Measured properties

Researchers measured Pt and found that its melting point is 1750 °C.

When Cu2CdSnS4 (tetragonal, incongruent (peritectic)) is measured, the melting point is 920 °C.

When VC0.75 (congruent, 43 at.% C) is measured, the melting point is 2648 °C.

Researchers measured GaP (under about 35 atm vapour pressure) and found that its melting point is 1467 °C.

Researchers measured In2Se (incongruent) and found that its melting point is 540 °C.

When TaB (orthorhombic) is measured, the melting point is 3090 °C.

When KAlSi3O8 (orthoclase) is measured, the melting point is 1150 °C.

When BaBeF4 (γ, congruent) is measured, the melting point is 1080 °C.

When PbSiO3 (monoclinic) is measured, the melting point is 766 °C.

Researchers measured CdGeAs2 and found that its melting point is 665 °C.

Researchers measured Cs2S3 and found that its melting point is 217 °C.

When BiCl3 is measured, the melting point is 233.5 °C.